| formula | activation energy of ionic conduction [eV], measured |
|---|---|
| H2O (ice, bulk dc conduction, for H, 253 to 270 K) | 0.37 |